Some typical values of the band gap are 2.07 eV for Na3CuSnSe4 and 1.9 eV for La5Ti2CuS5O7.